formula & method & heat capacity [J/(mol K)] \\
\hline
VCl2 (298 K) & experiment & 72 \\
Pb3(PO4)2 (298.15 K) & experiment & 256 \\
RbBr (Fm-3m, B1, 298 K) & experiment & 53 \\
Fe3C (cementite, 298 K) & experiment & 106 \\
SiC (β, whisker, 298 K) & experiment & 28 \\
Zn & experiment & 28 \\
Ti (II, 298 K) & experiment & 25 \\
SiO2 (amorphous, 293 K) & experiment & 48 \\
Bi (mean over range, 293 to 373 K) & experiment & 26 \\
Re (298 K) & experiment & 25 \\
Mn (298 K) & experiment & 25 \\
YH2 (301.83 K) & experiment & 35 \\